Experiment gives CaFe2As2 (ThCr2Si2 type, approximate, Fe sublattice ordering) a Néel temperature of 170 K. Experiments find that CoTiO3 (R-3, ilmenite) has a Néel temperature of 38 K. Experiment gives U2N2S (hexagonal) a Néel temperature of 242 K. Experiments find that LaMn7O12 (AA'3B4O12 perovskite, B-site Mn ordering) has a Néel temperature of 78 K. Experiments find that CaV2O4 (Pnma, calcium ferrite type, sample dependent, probably through Ca deficiency) has a Néel temperature of 78 K. Experiments find that Pt3Fe (polycrystal, atomically ordered) has a Néel temperature of 170 K. Experiment gives Ce2Sn5 a Néel temperature of 2.9 K. Experiment gives PbFe0.5Nb0.5O3 (from shift of Fe3+ absorption peaks) a Néel temperature of 143 K. Experiments find that UNiAl has a Néel temperature of 19 K. Experiment gives RuSr2GdCu2O8 (Ru sublattice, canted antiferromagnet with weak ferromagnetism) a Néel temperature of 135 K. Experiment gives HoPdSn (Pnma, TiNiSi type) a Néel temperature of 3.5 K. Experiment gives TbFeO3 (orthorhombic, rare-earth sublattice ordering only, hydrothermal sample) a Néel temperature of 3.5 K. Experiment gives Ce3Pd20Ge6 (Cr23C6 type cubic, order on Ce 4a site) a Néel temperature of 0.75 K. Experiment gives KNiAsO4 a Néel temperature of 19.5 K. Experiment gives NiO (film, ultrathin, 5 monolayers on MgO) a Néel temperature of 295 K. Experiments find that Dy2S3 (Pnma, α, upper of two successive transitions) has a Néel temperature of 11.4 K. Experiments find that Na2Fe5Si8O22(OH)2 (crocidolite) has a Néel temperature of 30 K. Experiments find that ErMo6S8 has a Néel temperature of 0.2 K. Experiments find that Mn has a Néel temperature of 90 K. Experiment gives Cr0.99Re0.01 a Néel temperature of 473 K. Experiment gives La0.92Ca0.08MnO3 (A-type antiferromagnetic) a Néel temperature of 122 K. Experiment gives CrSBr (bulk) a Néel temperature of 134 K. Experiment gives GdRu2Ge2 a Néel temperature of 32 K. Experiments find that TbB4 has a Néel temperature of 43 K. Experiment gives (Ba0.98Sr0.02)4Ir3O10 a Néel temperature of 130 K. Experiments find that CrSBr (6-layer exfoliated flake, not bulk) has a Néel temperature of 137.9 K. Experiments find that NH4FeF4 (powder, TlAlF4 type) has a Néel temperature of 135 K. Experiments find that EuTiO3 (Pm-3m, cubic perovskite, approximate) has a Néel temperature of 5.5 K. Experiment gives MnFeO3 a Néel temperature of 58 K. Experiments find that LaMnO3 (Mn4+-free, annealed in CO2-Ar-H2 at 1350 C) has a Néel temperature of 150 K. Experiments find that MnTiO3 (R-3, ilmenite) has a Néel temperature of 63.5 K. Experiment gives TbMnO3 (onset of incommensurate sinusoidal order) a Néel temperature of 41 K.